Experimental results

| formula | magnetic order, measured |
|---|---|
| CuCr2Te3I (spinel) | ferromagnetic |
| Cs2MnBr4(H2O)2 | antiferromagnetic |